Measured properties

## K4Th(SO4)4(H2O)2 (least principal value)
Measured results
refractive index: 1.54

## Sr3Si2O7(H2O)3 (at 589 nm, greatest principal value)
Measured results
refractive index: 1.614

## S (at 467 nm, α, orthorhombic, middle principal value)
Measured results
refractive index: 2.094

## Zn2Pb4(SiO4)(Si2O7)(SO4) (P21, at 589 nm, queitite, greatest principal value)
Measured results
refractive index: 1.903

## CdSe (at 10000 nm, hexagonal, along c, 298 K)
Measured results
refractive index: 2.4514

## KAlSi2O6 (at 589 nm, leucite, tetragonal, mean of ordinary and extraordinary)
Measured results
refractive index: 1.51

## ZrSiO4 (I41/amd, at 589.3 nm, zircon, birefringent)
Measured results
refractive index: 1.923

## NaI (at 589.3 nm)
Measured results
refractive index: 1.77

## SiO2 (amorphous, at 313.2 nm, fused silica)
Measured results
refractive index: 1.484

## Cr (at 589 nm, 300 K)
Measured results
refractive index: 3.33

## KAl2(AlSi3O10)(OH)2 (at 589 nm, muscovite, least principal value)
Measured results
refractive index: 1.55

## GdBO3 (at 589 nm, greatest principal value)
Measured results
refractive index: 1.831